Values from experiment

Experiments find that GaAs (F-43m, zincblende, 300 K) has an electron affinity of 4.1 eV.
Experiments find that PbTe (Fm-3m, halite) has an electron affinity of 4.6 eV.